In the laboratory, Co (hcp, 4.2 K) shows a magnetic anisotropy constant of 0.8 MJ/m³.
According to lab measurements, Co (hexagonal, uniaxial Ku1, 298 K) has a magnetic anisotropy constant of 0.412 MJ/m³.
In the laboratory, Co0.7Zn0.3Fe2O4 (Fd-3m, spinel, 513 K) shows a magnetic anisotropy constant of -0.0007 MJ/m³.
According to lab measurements, Fe16N2 (film, 298 K) has a magnetic anisotropy constant of 1.6 MJ/m³.
In the laboratory, Fe0.5Ni0.5 (fcc, K1; nominal composition, 423 K) shows a magnetic anisotropy constant of 0.00276 MJ/m³.
In the laboratory, Fe0.8Si0.2 (α-Fe(Si), approximate value, crystallite phase) shows a magnetic anisotropy constant of 0.01 MJ/m³.
In the laboratory, Ni (K1, cubic) shows a magnetic anisotropy constant of -0.0055 MJ/m³.
According to lab measurements, BaNi0.5ZnFe16.5O27 (W-type hexagonal ferrite, 293 K) has a magnetic anisotropy constant of 0.16 MJ/m³.
According to lab measurements, Co (uniaxial) has a magnetic anisotropy constant of 0.45 MJ/m³.
According to lab measurements, Y1.29Ca0.75Sm0.4Lu0.56Fe4.25Ge0.75O12 (Ia-3d, film, garnet, growth-induced uniaxial Ku, epitaxial film, 0.63 um thick) has a magnetic anisotropy constant of 0.00225 MJ/m³.
According to lab measurements, Co (K1, approximate) has a magnetic anisotropy constant of 0.53 MJ/m³.
According to lab measurements, Gd24Fe76 (amorphous, film, uniaxial Ku, perpendicular to film) has a magnetic anisotropy constant of 0.025 MJ/m³.
According to lab measurements, Yb3Fe5O12 (garnet, K1, 20 K) has a magnetic anisotropy constant of -0.045 MJ/m³.
In the laboratory, Fe2.9Ti0.10O4 (298 K) shows a magnetic anisotropy constant of -0.025 MJ/m³.
In the laboratory, Fe5Ge3 (hexagonal, K1, 77 K) shows a magnetic anisotropy constant of -0.85 MJ/m³.
According to lab measurements, Fe0.10Co0.20Ni0.70 (Fm-3m, fcc, K1; alloy percentages not stated as at.% or wt.%, 671 K) has a magnetic anisotropy constant of -0.00138 MJ/m³.
In the laboratory, Ni (298 K) shows a magnetic anisotropy constant of -0.0045 MJ/m³.
According to lab measurements, Mn0.45Zn0.35Fe2.20O4 (293 K) has a magnetic anisotropy constant of 0.0002 MJ/m³.
In the laboratory, Mn0.78Ni0.24Fe1.98O4 (90 K) shows a magnetic anisotropy constant of -0.0135 MJ/m³.
According to lab measurements, Mn0.78Ni0.24Fe1.98O4 (298 K) has a magnetic anisotropy constant of -0.0041 MJ/m³.
In the laboratory, MnBi (P63/mmc, NiAs type) shows a magnetic anisotropy constant of 0.9 MJ/m³.
According to lab measurements, BaCo0.5Fe17.5O27 (hexagonal, K1, 77 K) has a magnetic anisotropy constant of -0.004 MJ/m³.
According to lab measurements, CoPt (P4/mmm, L1_0, uniaxial Ku, ordered, 298 K) has a magnetic anisotropy constant of 4.5 MJ/m³.
In the laboratory, Mn0.45Zn0.55Fe2O4 (cubic, 298 K) shows a magnetic anisotropy constant of -0.00038 MJ/m³.